Measured properties

composition, source, optical gap [eV]
"Si0.9H0.1 (amorphous, film, a-Si:H, 10 at.% H by infrared, light-soaked, deposited at 325 C, Tauc plot)", measured, 1.65
"AgIO4 (powder, direct, UV-vis diffuse reflectance)", measured, 1.69
"Mg0.089Sn0.911O2 (P42/mnm, film, rutile, 200 nm sputtered film, annealed 500 °C in air, Tauc plot)", measured, 4.13
"MoSe2 (monolayer, A-exciton energy)", measured, 1.55
"Al0.76Ga0.24As (3.5e+17 carriers per cm³, n-type, optical absorption, 300 K)", measured, 2.06
YVO4 (approximate absorption edge), measured, 4.0
"SnS (film, cubic, direct, chemical bath deposited)", measured, 1.74
"Si0.81H0.19 (amorphous, film, hydrogenated a-Si, as-deposited, before implantation, optical absorption)", measured, 1.85
"SiC (F-43m, 3C (zinc blende), exciton energy gap, exciton binding energy not added, 4.2 K)", measured, 2.39
"Sb2S3 (film, direct, polycrystalline film, optical absorption)", measured, 1.7
"Ag2S (film, acanthite, monoclinic, direct forbidden, annealed at 300 C, optical absorption)", measured, 1.36
"Cu2CdSnS4 (film, stannite)", measured, 1.4